Laboratory data

RbAg4I5 (incongruent (peritectic)) | measured | melting point 228 °C
GeTe (bulk) | measured | melting point 725 °C